Reported measurements

- Li (enthalpy of atomization from standard state, 298 K): cohesive energy (lab-measured) 37.07 kcal/mol
- Ca (enthalpy of formation of gaseous atoms, 298 K): cohesive energy (lab-measured) 42.5 kcal/mol